{"formula": "LiTaO3 (effective rc = r33-(n1/n3)^3 r13, unclamped)", "source": "lab-measured", "Pockels coefficient [pm/V]": 22}
{"formula": "LiNbO3 (at 633 nm, trigonal, r13, clamped)", "source": "lab-measured", "Pockels coefficient [pm/V]": 8.6}
{"formula": "Ba3(B3O6)2 (at 633 nm, β, r222 (r22), unclamped, 293 K)", "source": "lab-measured", "Pockels coefficient [pm/V]": -2.4}
{"formula": "KH2PO4 (at 500 nm, tetragonal, r41)", "source": "lab-measured", "Pockels coefficient [pm/V]": 8.6}
{"formula": "HgS (at 630 nm, trigonal, class 32, r11)", "source": "lab-measured", "Pockels coefficient [pm/V]": 3.1}
{"formula": "ZnTe (at 616 nm, cubic, point group -43m, r41)", "source": "lab-measured", "Pockels coefficient [pm/V]": 4.3}
{"formula": "KNbO3 (at 632.8 nm, orthorhombic mm2, r33, clamped)", "source": "lab-measured", "Pockels coefficient [pm/V]": 34}
{"formula": "LiNbO3 (at 633 nm, trigonal 3m, r22, clamped (high frequency))", "source": "lab-measured", "Pockels coefficient [pm/V]": 3.4}
{"formula": "CdS (at 633 nm, r33, clamped, magnitude only)", "source": "lab-measured", "Pockels coefficient [pm/V]": 2.4}
{"formula": "BaTiO3 (at 550 nm, r51)", "source": "lab-measured", "Pockels coefficient [pm/V]": 820}
{"formula": "CdS (at 589 nm, r51)", "source": "lab-measured", "Pockels coefficient [pm/V]": 3.7}
{"formula": "ZnTe (at 690 nm, r41, unclamped)", "source": "lab-measured", "Pockels coefficient [pm/V]": 4}
{"formula": "KH2PO4 (at 550 nm, tetragonal, r41)", "source": "lab-measured", "Pockels coefficient [pm/V]": 8.6}
{"formula": "SiO2 (point group 32, r41, unclamped)", "source": "lab-measured", "Pockels coefficient [pm/V]": 0.2}
{"formula": "KH2PO4 (at 633 nm, tetragonal (-42m), r63)", "source": "lab-measured", "Pockels coefficient [pm/V]": 11}
{"formula": "Bi4Ge3O12 (I-43d, eulytite type, r41, dc)", "source": "lab-measured", "Pockels coefficient [pm/V]": 1}